Experimental results

Experiments find that Hf (standard enthalpy of atomisation at 298 K, 298 K) has a cohesive energy of 619 kJ/mol.
Experiment gives Cr (enthalpy of atomization at 25 °C, 298 K) a cohesive energy of 397 kJ/mol.
Experiments find that Sc (heat of vaporisation at 0 K) has a cohesive energy of 376 kJ/mol.
Experiment gives Rh (Fm-3m, fcc) a cohesive energy of 556.5 kJ/mol.
Experiments find that Fe (sublimation enthalpy at 298 K, 298 K) has a cohesive energy of 415.5 kJ/mol.
Experiment gives Li (atomization enthalpy at 298 K, 298 K) a cohesive energy of 162 kJ/mol.
Experiment gives K (enthalpy of sublimation at 298 K, 298 K) a cohesive energy of 89 kJ/mol.
Experiments find that Ti (standard atomisation enthalpy at 298 K, 298 K) has a cohesive energy of 470 kJ/mol.